Q: What unit cell has been measured for Ra (Im-3m, bcc, 298 K)?
A: a = 5.148 Å.

Task: give the experimental result for CdTi0.2Cr1.8S4 (Fd-3m, spinel).
Answer: unit cell a = 10.254 Å

Q: What unit cell has been measured for SrHfO3 (orthorhombic perovskite)?
A: a = 5.785 Å, b = 5.786 Å, c = 8.182 Å.

Q: What unit cell has been measured for LiGaS2?
A: b = 7.863 Å.

Task: give the experimental result for TlYS2 (monoclinic, unique axis c).
Answer: unit cell a = 7.04 Å, b = 15.96 Å, c = 4.04 Å

Q: What unit cell has been measured for FeS2 (pyrite)?
A: a = 5.416 Å.

Task: give the experimental result for URh2Sn (Fe3C type).
Answer: unit cell a = 9.792 Å, b = 4.375 Å, c = 6.964 Å

Q: What unit cell has been measured for AlCl3 (monoclinic)?
A: a = 5.91 Å, b = 10.24 Å, c = 6.16 Å.

Q: What unit cell has been measured for Ba(Dy0.67W0.33)O3 (Fm-3m, (NH4)3FeF6 type)?
A: a = 8.386 Å.

Task: give the experimental result for RbH (rock salt).
Answer: unit cell a = 6.037 Å

Task: give the experimental result for Pb6Bi2Se9 (orthorhombic).
Answer: unit cell a = 4.257 Å, b = 14.105 Å, c = 32.412 Å

Q: What unit cell has been measured for Pb2SO5 (lanarkite)?
A: a = 13.746 Å.